Researchers measured Hf (298 to 1273 K) and found that its linear thermal expansion coefficient is 6 10⁻⁶/K.

Researchers measured MoSi2 (mean from room temperature to an upper limit between 1205 and 1580 C) and found that its linear thermal expansion coefficient is 9 10⁻⁶/K.

Researchers measured Al2O3 (mean value used for cooling from the upper temperature, 298 to 1273 K) and found that its linear thermal expansion coefficient is 8.5 10⁻⁶/K.

Researchers measured VSi2 (hexagonal) and found that its linear thermal expansion coefficient is 11 10⁻⁶/K.

When PbTe (Fm-3m, NaCl type, 77 K) is measured, the linear thermal expansion coefficient is 16 10⁻⁶/K.

Researchers measured GaP (F-43m, zincblende, n-type, 1-8e16 cm-3, 300 K) and found that its linear thermal expansion coefficient is 5.3 10⁻⁶/K.

Researchers measured NiFe2O4 (Fd-3m, inverse spinel) and found that its linear thermal expansion coefficient is 11 10⁻⁶/K.

Researchers measured CsCl (123 K) and found that its linear thermal expansion coefficient is 38 10⁻⁶/K.